- Sn(OH)2 (298 K): formation enthalpy (measured) -561.1 kJ/mol
- In2Se3 (hexagonal): formation enthalpy (measured) -343 kJ/mol
- VO2 (298 K): formation enthalpy (measured) -715.94 kJ/mol
- CuCl (F-43m, zincblende, 298 K): formation enthalpy (measured) -134.7 kJ/mol
- MoO2 (P21/c, 298 K): formation enthalpy (measured) -588.9 kJ/mol
- Na2S (298 K): formation enthalpy (measured) -364.8 kJ/mol
- CuH (P63mc, wurtzite (B4), 298 K): formation enthalpy (measured) 21.4 kJ/mol
- Th(OH)4 (298.15 K): formation enthalpy (measured) -1764 kJ/mol
- PbO2 (P42/mnm, β (rutile type)): formation enthalpy (measured) -276.83 kJ/mol
- Fe(OH)3 (precipitate, 298 K): formation enthalpy (measured) -823 kJ/mol
- TiBr4 (298 K): formation enthalpy (measured) -648.5 kJ/mol
- MoBr2: formation enthalpy (measured) -213 kJ/mol